[measured] Na2Mn(SO4)2(H2O)2 (P21/c): density = 2.752 g/cm³
[measured] HgO (Pnma, montroydite): density = 11.14 g/cm³
[measured] Au0.687Ag0.313: density = 16.4 g/cm³
[measured] Gd3Co (Pnma, Fe3C type, X-ray density): density = 8.29 g/cm³
[measured] Tb3In5S12 (monoclinic): density = 5.26 g/cm³
[measured] TiC (directly measured density): density = 4.93 g/cm³
[measured] CsBa2SnS4Cl (α, monoclinic, calculated from X-ray cell): density = 4.182 g/cm³
[measured] AgTaS3 (orthorhombic, layered): density = 6.82 g/cm³
[measured] AgHgAsS3 (laffittite): density = 6.11 g/cm³
[measured] KAlSiO4 (P63, kalsilite, 298 K): density = 2.618 g/cm³
[measured] Al2O3 (R-3c, corundum, specific gravity of natural mineral): density = 4.02 g/cm³
[measured] NaAlSi2O6 (C2/c, jadeite (clinopyroxene)): density = 3.341 g/cm³